Gap
- Na₈Sn₂(Ge₂S₆)₂: 2.06 eV
- Ag₂BaSnSe₄: 1.42 eV